Experimental results

formula, source, unit cell
"FeMoZrH2.5 (P63/mmc, MgZn2 type)", measured, "a = 5.38 Å, c = 8.81 Å"
"Na2Ga2SnS6 (α, orthorhombic)", measured, a = 12.74 Å
"Zn0.68Cd0.32Se0.62Te0.38 (film, epitaxial layer, 298 K)", measured, a = 5.96 Å
"ScVO4 (I41/amd, powder)", measured, "a = 6.78 Å, c = 6.13 Å"